Reported measurements

Measurements on LaMgAl11O19 (P63/mmc, hexagonal, in the basal plane) yield a linear thermal expansion coefficient of 8 10⁻⁶/K.
Measurements on Zn (polycrystal, chill cast, 293 to 473 K) yield a linear thermal expansion coefficient of 33.5 10⁻⁶/K.